- C (film, diamond-like carbon): bulk plasmon energy (measured) 32 eV
- Sn (volume plasmon, from optical data): bulk plasmon energy (measured) 13.4 eV
- LiF (low momentum transfer): bulk plasmon energy (measured) 25 eV
- Be: bulk plasmon energy (measured) 18.7 eV
- SiN0.49 (amorphous, film, hydrogenated a-SiNx:H, about 2.6e22 H per cm3): bulk plasmon energy (measured) 19.6 eV
- V: bulk plasmon energy (measured) 21.8 eV
- Al (loss function derived from optical data): bulk plasmon energy (measured) 15.2 eV
- YBa2Cu3O7 (ceramic, valence electron plasmon): bulk plasmon energy (measured) 25 eV
- In: bulk plasmon energy (measured) 11 eV
- Se (amorphous): bulk plasmon energy (measured) 16.3 eV
- GaN (P63mc, wurtzite, lower of two peaks, shifted by Ga 3d and interband transitions): bulk plasmon energy (measured) 19.4 eV
- PbSe: bulk plasmon energy (measured) 15.8 eV